Reported measurements

| formula | Néel temperature [K], measured |
|---|---|
| Gd0.35Sc0.65 | 60 |
| LaFeAsO (Fe sublattice ordering, undoped parent) | 137 |